Experimental results

In the laboratory, HgTe (interdiffusion, chalcogen saturated, extrapolated to pure compound, for Cd, 723 K) shows a diffusion coefficient of 7e-12 cm²/s.
In the laboratory, Fe (chemical diffusion, initial 35 at% Si, for Si, 1423 K) shows a diffusion coefficient of 1.45e-08 cm²/s.
In the laboratory, Si (effective, P-doped 8e14 cm-3, intrinsic at temperature, for Mn, 973 K) shows a diffusion coefficient of 7e-08 cm²/s.
According to lab measurements, CuI (γ, for Ag, 645 K) has a diffusion coefficient of 5.5e-06 cm²/s.
According to lab measurements, Si (for Ce, 1323 K) has a diffusion coefficient of 3.9e-13 cm²/s.
In the laboratory, CoO (tracer self-diffusion, in 1 atm O2, for Co, 1623 K) shows a diffusion coefficient of 5.1e-08 cm²/s.
According to lab measurements, W (for C, 1773 K) has a diffusion coefficient of 9e-08 cm²/s.
In the laboratory, Ag2Se (polycrystal, polycrystalline, from resistance change, for Cu, 298 K) shows a diffusion coefficient of 4.7e-08 cm²/s.
In the laboratory, Ti0.9836Ni0.0164 (Im-3m, β, for Ti, 1184.15 K) shows a diffusion coefficient of 9.88e-10 cm²/s.
According to lab measurements, Cu0.7454Zn0.2546 (interdiffusion, 26 wt% Zn, for Zn, 1023 K) has a diffusion coefficient of 6.1e-09 cm²/s.
In the laboratory, Ti0.8977Mo0.0599Zr0.0424 (Im-3m, bcc, ternary interdiffusion, main coefficient ZrZr, Ti as solvent, for Zr, 1373 K) shows a diffusion coefficient of 3.44e-09 cm²/s.
According to lab measurements, Ti0.98Sn0.02 (β, intrinsic diffusion coefficient, for Ti, 1523 K) has a diffusion coefficient of 2.65e-09 cm²/s.